Measured properties

By experiment, one obtains for Cu3AsS4 (at 546 nm, luzonite, natural mineral, As partly replaced by Sb, along c) a reflectance of 26.1 %.
Measurements on Ta (film, at 644 nm, 298 K) yield a reflectance of 59 %.
Measurements on W (at 590 nm, mean reflectance) yield a reflectance of 54.5 %.
By experiment, one obtains for InP (at 308 nm) a reflectance of 38 %.
By experiment, one obtains for Au (at 650 nm, polished mineral surface, in air) a reflectance of 90 %.
By experiment, one obtains for Pb9As4S15 (R3m, at 700 nm, gratonite, R1, polished section) a reflectance of 32.4 %.
Measurements on ZnFe2O4 (Fd-3m, at 546 nm, franklinite (spinel), natural mineral, in air) yield a reflectance of 18.6 %.
Measurements on Rh (at 600 nm) yield a reflectance of 77 %.
By experiment, one obtains for Ir (at 660 nm) a reflectance of 74 %.
By experiment, one obtains for CaTiSiO5 (at 400 nm, titanite, mean, unpolarised light, polished section) a reflectance of 10.7 %.
By experiment, one obtains for Ca3SiO5 (at 589 nm) a reflectance of 7 %.
Measurements on Pd8As3 (at 589 nm, stillwaterite, R2, polished section) yield a reflectance of 53.7 %.